| composition | unit cell, experimental |
|---|---|
| YV2Al20 (Fd-3m, CeCr2Al20 type) | a = 14.51 Å |
| CaSr(VO3)2(OH)2(H2O) (metadelrioite) | a = 7.343 Å, b = 8.382 Å, c = 5.117 Å |
| Na2Mg(SO4)2(H2O)4 (astrakanite) | a = 11.04 Å, c = 5.49 Å |
| PuSb (Fm-3m, NaCl type) | a = 6.237 Å |
| Pb3SO6 (β, monoclinic) | c = 8.036 Å |
| Mg (P63/mmc, powder, hcp, minority phase in hydrogen-cycled Mg-Ni-Cu-Y alloy) | a = 3.212 Å, c = 5.213 Å |
| Ga3Ho (Pm-3m, ε, Cu3Au type) | a = 4.227 Å |
| MnNi2Sb (Fm-3m, Cu2AlMn type (L21)) | a = 6.013 Å |
| UCoGa (P-62m, Fe2P type, along c) | c = 3.933 Å |
| Ca(Sc0.5Re0.5)O3 (perovskite, orthorhombic) | a = 5.49 Å, b = 7.86 Å, c = 5.63 Å |
| S4N4FeCl3 (β) | a = 6.803 Å, b = 11.312 Å, c = 13.784 Å |
| Ho3O(OH)5Cl2 (Y3O(OH)5Cl2 type) | a = 13.34 Å, b = 3.76 Å, c = 8.35 Å |